Measurements on Mo (127 um diameter fiber) yield a thermal conductivity of 145 W/(m K).